- Ta (Im-3m, bcc, 293 K): density (experimental) 17 g/cm³
- Te6Cl2O11 (273 K): density (experimental) 5.5 g/cm³
- WCl5 (C2/m): density (experimental) 3.9 g/cm³
- Ru2Si3 (Pbcn, orthorhombic Ru2Ge3 type, X-ray density): density (experimental) 7 g/cm³
- Zn3P2 (tetragonal, 286 K): density (experimental) 4.5 g/cm³
- MnSiO3 (rhodonite, natural mineral, Honshu, may contain Ca): density (experimental) 3.6 g/cm³
- Ag (polycrystal, vacuum-distilled, 293 K): density (experimental) 10 g/cm³
- AgCrO2 (R-3m, delafossite type): density (experimental) 6.6 g/cm³
- BaZn2Fe16O27 (P63/mmc, W-type): density (experimental) 5.4 g/cm³
- RuO4: density (experimental) 3.3 g/cm³
- Pb2(UO2)5O6(OH)2(H2O)4 (sayrite, calculated from X-ray cell): density (experimental) 6.8 g/cm³
- Zn1.6Ti0.45Zr0.15Fe0.8O4 (α): density (experimental) 5.3 g/cm³
- (NH4)2Mg(SO4)2(H2O)6 (P21/c, boussingaultite, synthetic): density (experimental) 1.7 g/cm³
- U (P42/mnm, β, high-temperature phase, stable 942-1049 K): density (experimental) 18 g/cm³
- SiF4 (90 K): density (experimental) 2.1 g/cm³
- NaNO2 (293 K): density (experimental) 2.1 g/cm³
- CuI (solid at melting point, 875 K): density (experimental) 5.4 g/cm³
- S (orthorhombic F, 298 K): density (experimental) 2.1 g/cm³
- CaCl2(H2O)6 (298 K): density (experimental) 1.7 g/cm³
- Pt0.9Ir0.1: density (experimental) 22 g/cm³
- TiC0.921 (Fm-3m, NaCl type): density (experimental) 4.9 g/cm³
- Au (fcc, depends on mechanical history, 293 K): density (experimental) 19 g/cm³
- Al2O3 (R-3c, corundum, coloured natural stone): density (experimental) 4 g/cm³
- Fe2O3 (hematite, given as specific gravity): density (experimental) 5.2 g/cm³
- Fe3O4 (Fd-3m, spinel, 293 K): density (experimental) 5.2 g/cm³
- KTi2B(PO4)4(H2O) (tetragonal, calculated from X-ray cell): density (experimental) 2.8 g/cm³
- Pb3O4 (red lead): density (experimental) 8.9 g/cm³
- S (Fddd, α, calculated from X-ray cell): density (experimental) 2.1 g/cm³
- KAlSiO4 (kaliophilite, printed as specific gravity): density (experimental) 2.6 g/cm³
- Mg2Sn (703 K): density (experimental) 3.5 g/cm³
- Ca5(PO4)3F (theoretical density): density (experimental) 3.2 g/cm³
- CsGa(SO4)2(H2O)12 (alum): density (experimental) 2.1 g/cm³